composition & method & melting point [°C] \\
\hline
Re3W2 & experiment & 3000 \\
GeO2 (α, tetragonal) & experiment & 1086 \\
Na2Cr2O7 (anhydrous salt) & experiment & 356 \\
TaB2 (hexagonal) & experiment & 3037 \\
ZnIn2Se4 (incongruent) & experiment & 960 \\
Zr4Si3 (incongruent) & experiment & 2225 \\
ZrO2 & experiment & 2700 \\
AuCl3 (under chlorine at 1520 mmHg) & experiment & 288 \\
Rb4CdCl6 (incongruent) & experiment & 471 \\
USi (incongruent, approximate) & experiment & 1600 \\
MgCl2(H2O)6 & experiment & 114.5 \\
V2O5 & experiment & 656 \\
BF3 & experiment & -127 \\
FeS & experiment & 1180 \\
NaF & experiment & 1001 \\
B2Cl4 (Pbca) & experiment & -92.94 \\